Reported measurements

Mg2Si (cubic) | measured | melting point 1110 °C
PCl2(NCS) | measured | melting point -76 °C
SmI3 | measured | melting point 816 °C
Pd4.8P (congruent) | measured | melting point 780 °C
Zr | measured | melting point 1858 °C
GeO2 (hexagonal, α-quartz type) | measured | melting point 1116 °C
NOCl (solid) | measured | melting point -62 °C
BaAl2Si2O8 (barium feldspar) | measured | melting point 1715 °C
H2O (ice, in air-saturated water) | measured | melting point 0 °C
Sb2S3 (artificial) | measured | melting point 549 °C
ThWB4 | measured | melting point 2175 °C
K2Pb2(SO4)3 (α, congruent, maximum in the melting curve) | measured | melting point 948 °C
CdI2 | measured | melting point 380 °C
Cu3P | measured | melting point 1023 °C
Na2SO4(H2O)10 (incongruent, approximate) | measured | melting point 32 °C
Co (β, fcc) | measured | melting point 1495 °C
CaBr2(H2O)6 (incongruent) | measured | melting point 34 °C
Al2O3 (R-3c, α, corundum) | measured | melting point 2054 °C
NH2OH (orthorhombic) | measured | melting point 34 °C
InHg5 | measured | melting point -13.2 °C
CeGa6 (incongruent) | measured | melting point 453 °C
Gd2O3 | measured | melting point 2339 °C
Hg (R-3m, approximate) | measured | melting point -39 °C
GdS (Fm-3m, NaCl type) | measured | melting point 2027 °C
MgO (rock-salt) | measured | melting point 2825 °C
UO2Cl2 (orthorhombic) | measured | melting point 577 °C
CaF2 (Fm-3m, fluorite) | measured | melting point 1402 °C
KBr (cubic) | measured | melting point 730 °C
YC2 (congruent) | measured | melting point 2416 °C
TiC (Fm-3m, B1, approximate) | measured | melting point 3200 °C
Pt | measured | melting point 1789 °C
Ru (cph) | measured | melting point 2310 °C